Reported measurements

compound & method & piezoelectric coefficient d21 [pC/N] \\
\hline
Li2SO4(H2O) (monoclinic) & experiment & -3.6 \\